For Os2Nb, the energy gap is zero.

OsNb is metallic, so its energy gap is 0 eV.

It takes approximately 1.2 eV to lift an electron across the energy gap of OsSbS.

For Cu3TiO4, the energy gap is about 2.15 eV.